Measured properties

By experiment, one obtains for As2Se3 (listed as liquidus temperature) a melting point of 370 °C. Measurements on NaN(SO2F)2 yield a melting point of 118 °C. By experiment, one obtains for SrAl2Si2O8 (approximate) a melting point of 1650 °C. By experiment, one obtains for CoCl2 (CdCl2 type) a melting point of 724 °C. Measurements on ZnCl2 (R-3m, CdCl2 type) yield a melting point of 317 °C. By experiment, one obtains for TiF3 a melting point of 1230 °C. By experiment, one obtains for W5Si3 (T1 tetragonal) a melting point of 2320 °C. Measurements on CaTiO3 (congruent) yield a melting point of 1980 °C. Measurements on NaHg2 yield a melting point of 354 °C. Measurements on Cr2O3 yield a melting point of 2440 °C. By experiment, one obtains for LaC2 (ε, cubic) a melting point of 2360 °C. By experiment, one obtains for NH4H2PO2 (Cmme, F5_7 orthorhombic) a melting point of 200 °C. Measurements on HF (solid) yield a melting point of -85 °C. By experiment, one obtains for SeO3 a melting point of 120 °C. By experiment, one obtains for TiS2 (hexagonal) a melting point of 1540 °C. By experiment, one obtains for PrP a melting point of 2850 °C.